Reported measurements

By experiment, one obtains for Bi0.5Na0.5TiO3 (ceramic, perovskite, Curie temperature; ferroelectric to antiferroelectric already at 200 C) a ferroelectric Curie temperature of 320 °C.
By experiment, one obtains for K0.44Na0.52Li0.04Nb0.84Ta0.1Sb0.06O3 (ceramic, textured) a ferroelectric Curie temperature of 253 °C.
Measurements on PbNb2O6 (ceramic) yield a ferroelectric Curie temperature of 543 °C.
By experiment, one obtains for BaTiO3 (ceramic, cubic to tetragonal transition, approximate) a ferroelectric Curie temperature of 123 °C.
Measurements on Sr2Nb2O7 (ceramic, perovskite-layered, textured 86%, spark plasma sintered) yield a ferroelectric Curie temperature of 1330 °C.
By experiment, one obtains for Ba3La3Ti5Nb5O30 (tungsten-bronze type, ferroelectricity marked uncertain) a ferroelectric Curie temperature of -130 °C.
Measurements on (Bi0.5Na0.5TiO3)0.92(BaTiO3)0.06(Y0.5Na0.5TiO3)0.02 yield a ferroelectric Curie temperature of 267 °C.
Measurements on Ba4Gd2Fe2Nb8O30 (tungsten bronze, approximate) yield a ferroelectric Curie temperature of 130 °C.
By experiment, one obtains for K0.44Na0.52Li0.04Nb0.86Ta0.10Sb0.04O3 (ceramic, <100> textured) a ferroelectric Curie temperature of 253 °C.
By experiment, one obtains for PbMg0.2367Nb0.4733Ti0.29O3 a ferroelectric Curie temperature of 129 °C.
Measurements on BaTiO3 (first-order transition, from permittivity at 1 kHz) yield a ferroelectric Curie temperature of 132 °C.
Measurements on Bi3TiTaO9 (layer-structure oxide, ferroelectricity marked uncertain) yield a ferroelectric Curie temperature of 870 °C.